Experimental results

[measured] CdTiO3 (orthorhombic perovskite (GdFeO3 type)): unit cell = a = 5.305 Å, b = 5.421 Å, c = 7.618 Å
[measured] SbCl4N3: unit cell = a = 8.05 Å, b = 9.353 Å, c = 10.12 Å
[measured] SbSeBr (298 K): unit cell = a = 8.3 Å, b = 10.2 Å, c = 3.95 Å
[measured] Ca1.55Gd0.45MnO4 (orthorhombic): unit cell = a = 5.373 Å, b = 5.334 Å, c = 11.73 Å